composition	magnetic order (lab-measured)
GdTiO3	ferrimagnetic
Ho (conical spiral, net moment along c, low temperature)	ferromagnetic
Cr2S3 (hexagonal, spiral)	antiferromagnetic
Mn1.42Fe1.58O4	ferrimagnetic
DyNi2Fe2B (as-cast, 1/4/1 phase as majority constituent)	ferrimagnetic
YbB2 (P6/mmm, AlB2 type)	antiferromagnetic
FeVO3	antiferromagnetic
Fe2O3 (powder, γ, cubic spinel structure)	ferrimagnetic
La1.1Sr1.9Mn2O7 (A-type, at low temperatures)	antiferromagnetic
RhMnSb (semi-Heusler)	ferromagnetic
YMn6Ge6	antiferromagnetic
Dy (moments parallel in basal plane, below Curie temperature)	ferromagnetic
Ba2NiF6 (I4/mmm, tetragonal)	antiferromagnetic
ZnFe2O4 (Fd-3m, normal spinel, bulk, below 10.5 K)	antiferromagnetic
Mn0.95Mg0.05PS3	antiferromagnetic
CeVO3	antiferromagnetic